Task: give the experimental result for As2O3 (arsenolite, 298 K).
Answer: standard entropy 108.3 J/(mol K)

Task: give the experimental result for Ca3Al2(SiO4)0.84(OH)8.64 (hydrogarnet, 298 K).
Answer: standard entropy 375 J/(mol K)